By experiment, one obtains for CaO (from fit to measured volumes, 298 K) a volume thermal expansion coefficient of 42 10⁻⁶/K. By experiment, one obtains for Li (291 to 453 K) a volume thermal expansion coefficient of 180 10⁻⁶/K. By experiment, one obtains for Zn (400 K) a volume thermal expansion coefficient of 92 10⁻⁶/K. By experiment, one obtains for ZrSiO4 (zircon, 292 to 1293 K) a volume thermal expansion coefficient of 12 10⁻⁶/K. By experiment, one obtains for BeO (300 K) a volume thermal expansion coefficient of 18 10⁻⁶/K. Measurements on SnTe (average from room temperature to melting point) yield a volume thermal expansion coefficient of 69 10⁻⁶/K. Measurements on Al2O3 yield a volume thermal expansion coefficient of 16 10⁻⁶/K. By experiment, one obtains for Zn (P63/mmc, hcp, 273 K) a volume thermal expansion coefficient of 83 10⁻⁶/K. By experiment, one obtains for CsF (Fm-3m, NaCl type, 298 K) a volume thermal expansion coefficient of 105 10⁻⁶/K. By experiment, one obtains for MgO (Fm-3m, rocksalt, from cation octahedron volume) a volume thermal expansion coefficient of 39 10⁻⁶/K. By experiment, one obtains for H2S (at about 0.9 of the melting temperature) a volume thermal expansion coefficient of 530 10⁻⁶/K. Measurements on FeCl3 (79 to 194 K) yield a volume thermal expansion coefficient of 60 10⁻⁶/K. By experiment, one obtains for W (three times literature linear coefficient) a volume thermal expansion coefficient of 13 10⁻⁶/K. By experiment, one obtains for Ca0.98Mn0.87Mg0.10SiO4 (Pnma, glaucochroite, 298 to 1073 K) a volume thermal expansion coefficient of 32 10⁻⁶/K. Measurements on EuBa2Cu3O6.77 (powder, 182 to 293 K) yield a volume thermal expansion coefficient of 44 10⁻⁶/K. Measurements on Cd (300 K) yield a volume thermal expansion coefficient of 94 10⁻⁶/K. Measurements on SiO2 (high cristobalite, 673 to 1473 K) yield a volume thermal expansion coefficient of 6 10⁻⁶/K. Measurements on MgSiO3 (enstatite, 293 to 1073 K) yield a volume thermal expansion coefficient of 24 10⁻⁶/K. Measurements on Ag (solid at the melting point) yield a volume thermal expansion coefficient of 81 10⁻⁶/K. Measurements on Zr (100 K) yield a volume thermal expansion coefficient of 12 10⁻⁶/K. Measurements on SiO2 (amorphous, fused silica) yield a volume thermal expansion coefficient of 1.5 10⁻⁶/K. By experiment, one obtains for Mg2SiO4 (Pnma, forsterite, at about the Debye temperature) a volume thermal expansion coefficient of 31 10⁻⁶/K. Measurements on Fe2SiO4 (Fd-3m, ahrensite, anhydrous, 298 K) yield a volume thermal expansion coefficient of 23 10⁻⁶/K. Measurements on ZrW2O8 (cubic, from lattice parameter, 402 K) yield a volume thermal expansion coefficient of -29 10⁻⁶/K.